## C0.7N0.3Sr2CuO5.35 (powder, M-1201 type, tetragonal, onset, nominal starting composition, high-pressure synthesis)
Experimental results
superconducting temperature: 35 K